Laboratory data

Q: What birefringence has been measured for Be3Al2Si6O18 (beryl, hydrothermal synthetic emerald, contains water)?
A: 0.004.

Task: give the experimental result for BaTiO3 (at 650 nm).
Answer: birefringence 0.064

Task: give the experimental result for BaTiO3 (at 600 nm).
Answer: birefringence 0.064

Task: give the experimental result for Ca5(PO4)3F (fluorapatite, synthetic).
Answer: birefringence 0.0034

Q: What birefringence has been measured for AgAsS2 (at 589 nm, smithite)?
A: 0.45.

Task: give the experimental result for Se (trigonal).
Answer: birefringence 1.04

Task: give the experimental result for As2O3 (P21/c, claudetite, greatest minus least index).
Answer: birefringence 0.14

Q: What birefringence has been measured for SiO2 (low tridymite (γ-tridymite in the source's naming))?
A: 0.0021.

Q: What birefringence has been measured for Sb2S3 (Pnma, at 589 nm, stibnite, difference of two measured principal indices)?
A: 0.75.

Q: What birefringence has been measured for BaTiO3 (at 550 nm)?
A: 0.07.

Q: What birefringence has been measured for PbCO3 (at 589 nm, cerussite)?
A: 0.276.

Q: What birefringence has been measured for MnSiO3 (rhodonite, natural gem mineral)?
A: 0.014.

Q: What birefringence has been measured for Na2Al2Si3O10(H2O)2 (at 589 nm, natrolite, approximate value)?
A: 0.012.

Q: What birefringence has been measured for SiC (at 589 nm, moissanite)?
A: 0.043.

Task: give the experimental result for CaTiSiO5 (sphene, representative value for natural mineral).
Answer: birefringence 0.14

Q: What birefringence has been measured for P (at 520 nm, black phosphorus)?
A: 0.245.